formula & method & bond length [Å] \\
\hline
Th(NO3)4(H2O)5 (N-O(1'), metal-coordinated oxygen of one nitrate, for N-O) & experiment & 1.264 \\
SiO2 (quartz, longer of two Si-O bonds, for Si-O) & experiment & 1.617 \\